Measurements on AlAs (indirect, 0 K) yield a band gap of 2.23 eV.

By experiment, one obtains for Ag2S (P21/c, monoclinic, approximate value, 298 K) a band gap of 1.0 eV.

Measurements on SrTiO3 yield a band gap of 3.0 eV.

By experiment, one obtains for Cu3SbSe4 a band gap of 0.29 eV.

Measurements on Al2O3 (film, ALD on Al0.25Ga0.75N, XPS) yield a band gap of 6.9 eV.

By experiment, one obtains for Li0.5Pb1.75GeS4 (cubic) a band gap of 1.95 eV.

Measurements on Mg2NiH4 (film, low-temperature monoclinic, approximate value, resistivity and optical absorption) yield a band gap of 1.3 eV.

By experiment, one obtains for WS2 (indirect, n-type) a band gap of 1.35 eV.

Measurements on CdSiP2 (I-42d, chalcopyrite) yield a band gap of 2.3 eV.

By experiment, one obtains for Al0.4Ga0.6Sb (cast ingot, p-type 8.6e17 to 2.8e18 cm-3, optical, 300 K) a band gap of 1.16 eV.

By experiment, one obtains for In2S3 (β) a band gap of 2.0 eV.

By experiment, one obtains for Mn15Si26 (thermal gap, corrected for MnSi precipitates, Hall coefficient vs temperature, 900 to 1200 K) a band gap of 0.7 eV.